Experimental results

- BeSiN2 (298 K): density (measured) 3.24 g/cm³